Measured properties

CdS (in the basal plane, 300 K) was studied experimentally, and its electronic permittivity equals 5.2.
As measured, PbTiO3 (tetragonal, along c) is found to have an electronic permittivity of 7.1.
As measured, AgCl (square of refractive index) is found to have an electronic permittivity of 4.
As measured, AgGaSe2 (along c) is found to have an electronic permittivity of 7.
AlN (P63mc, wurtzite) was studied experimentally, and its electronic permittivity equals 4.6.
LiTaO3 (at 500 nm, square of index near 500 nm, not long-wavelength limit, in the basal plane) was studied experimentally, and its electronic permittivity equals 4.7.
La2CuO4 was studied experimentally, and its electronic permittivity equals 5.
Cu1.8Ge1.2Se2.4P0.6 (F-43m, polycrystal, zincblende, p-type, 298 K) was studied experimentally, and its electronic permittivity equals 9.5.
Te (square of the index at 7-20 um, along c) was studied experimentally, and its electronic permittivity equals 36.
As measured, MgO (Fm-3m, rocksalt) is found to have an electronic permittivity of 2.9.
NaCl (square of refractive index) was studied experimentally, and its electronic permittivity equals 2.4.
CdS (in the basal plane, 300 K) was studied experimentally, and its electronic permittivity equals 5.3.